Values from experiment

| composition | superconducting temperature [K], lab-measured |
|---|---|
| V3Si (Pm-3n, A15, residual resistivity ratio 43) | 16.8 |
| YBa2(Cu0.98Co0.02)3O7 (film, zero resistance, nominal 2 at.% Co) | 80 |